Measured properties

CdSe (P63mc, wurtzite, A valence band, along c) by measurement -> hole mass 1.2 m_e